Values from experiment

| composition | Debye temperature [K], experimental |
|---|---|
| NbC0.5 (rhombic, calorimetric) | 662 |
| Pb (low-temperature value) | 105 |
| Hg2I2 (tetragonal, Hill average of single-crystal elastic constants, elastic, 298 K) | 88.3 |
| Zn (calculated from elastic data, elastic) | 305 |
| AlAs (cubic) | 416 |
| SrTiO3 | 490 |
| YBa2Cu3O6.92 (low-temperature limit, calorimetric) | 430 |
| Ag (Fm-3m, fcc, bulk value) | 225 |
| HgSe | 151 |
| V3Si | 330 |
| Hg (rhombohedral, approximate) | 90 |
| Bi2Sr2CuO6 (polycrystal, multi-crystal sample, calorimetric) | 195 |
| La0.9Th0.1C1.6 (I-43d, sesquicarbide, Pu2C3 type, calorimetric) | 274 |
| RbCl | 194 |
| V (bcc) | 380 |
| Pt (effective Debye-Waller temperature, 195Au source in Pt) | 234 |
| Al (from the -2 moment of the phonon spectrum (Debye-Waller type)) | 405 |
| La (α) | 152 |
| Au (fit to specific heat near half the Debye temperature, calorimetric) | 180 |
| AgBr (determined at T near half the Debye temperature, calorimetric) | 140 |
| Cs (calorimetric) | 45 |
| Zn (calorimetric) | 300 |
| ZnS (F-43m, sphalerite, 0 K) | 341 |
| Fe (Fe I) | 420 |